In the laboratory, K2RbPrF7 (cubic, (NH4)3ZrF7 type) shows a unit cell of a = 9.29 Å.

In the laboratory, CdSe (β (cubic)) shows a unit cell of a = 6.05 Å.

According to lab measurements, TaS2 (R-3m, 6R) has a unit cell of a = 3.33 Å, c = 35.85 Å.

According to lab measurements, Tl3Ir(NO2)6 (J2_1 or related) has a unit cell of a = 10.75 Å.

According to lab measurements, CsCl2I (R-3m, CsCl2I type, 299 K) has a unit cell of a = 6.33 Å, c = 12.22 Å.

According to lab measurements, Pb(OH)Cl (laurionite) has a unit cell of a = 4.05 Å, b = 9.7 Å, c = 7.1 Å.

According to lab measurements, Na9Sm(Si2Se6)2 (monoclinic, 173 K) has a unit cell of a = 7.01 Å, b = 12.1 Å, c = 7.92 Å.

In the laboratory, N2 (α, cubic, 21 K) shows a unit cell of a = 5.67 Å.

In the laboratory, Sn3Pb6Sb3FeS16 (potosiite, pseudo-hexagonal subcell, triclinic) shows a unit cell of a = 6.26 Å.

According to lab measurements, Mg2Ge (Fm-3m, antifluorite) has a unit cell of a = 6.38 Å.

According to lab measurements, Tm2Co7B3 (P6/mmm, 298 K) has a unit cell of a = 5 Å.

According to lab measurements, BaSrMgTeO6 (Fm-3m, powder, double perovskite, 298 K) has a unit cell of a = 8.02 Å.